| formula | linear thermal expansion coefficient [10⁻⁶/K], measured |
|---|---|
| MgCr2O4 (spinel, 1073 K) | 7.2 |
| Y3Sc2Ga3O12 (Ia-3d, garnet, Cr,Nd-doped) | 8.3 |
| Sr0.70La0.30CoO3 (in air, oxygen-deficient (O3-delta), 1073 to 1273 K) | 29 |
| CdLi (293 K) | 38 |
| SiC (ceramic, solid-state sintered, 98% SiC, <2% porosity, 303 to 1773 K) | 4.9 |
| HfN | 7 |
| BeO (ceramic, commercial substrate ceramic, 99.5 wt% BeO) | 6.5 |
| CeSi2 (293 to 773 K) | 12 |
| C (graphite, along c, 1000 K) | 30 |
| LaNb0.8Ta0.2O4 (C2/c, monoclinic fergusonite-type, average below the monoclinic-tetragonal transition) | 16 |
| Zn3As2 (300 K) | 10 |
| AgGaS2 (along c, 298 to 773 K) | -15 |